Measured properties

As measured, KCa4FSi8O20(H2O)8 (at 589 nm, apophyllite, along c) is found to have a refractive index of 1.5. As measured, Be3Al2Si6O18 (at 589 nm, beryl, synthetic emerald, Cr-doped, in the basal plane) is found to have a refractive index of 1.6. Na8Al6Si6O24(SO4) (at 589 nm, nosean, natural mineral) was studied experimentally, and its refractive index equals 1.5. Rb2Mg(SO4)2(H2O)6 (at 434 nm, greatest principal value) was studied experimentally, and its refractive index equals 1.5. As measured, RbI (extrapolated to infinite wavelength) is found to have a refractive index of 1.6. As measured, FeZr(PO4)2(H2O)4 (at 589 nm, middle principal value) is found to have a refractive index of 1.6. As measured, Cu (at 589 nm, real part of complex index) is found to have a refractive index of 0.62. SiO2 (at 589 nm, quartz, amethyst variety, least principal value) was studied experimentally, and its refractive index equals 1.5. Na3.80K0.31Ca1.61Mg0.11Al7.60Fe0.17Si40.30O96(H2O)26.03 (Cmcm, at 589 nm, mordenite, natural hydrated mineral, composition from same locality, middle principal value) was studied experimentally, and its refractive index equals 1.5. As measured, S (at 589 nm, sulfur (biaxial), greatest principal value) is found to have a refractive index of 2.2. BP (at 500 nm, 298 K) was studied experimentally, and its refractive index equals 3.3. InAs (at 195.3 nm) was studied experimentally, and its refractive index equals 1.6. ThO2 (at 589 nm, thorianite, cubic) was studied experimentally, and its refractive index equals 2.2. CaWO4 (I41/a, at 589 nm, scheelite, in the basal plane) was studied experimentally, and its refractive index equals 1.9. ZrO2 (film, mixed monoclinic and orthorhombic, as-deposited by sputtering, unannealed) was studied experimentally, and its refractive index equals 1.8. As measured, NaAlSi3O8 (at 589 nm, albite, mean of principal indices) is found to have a refractive index of 1.5.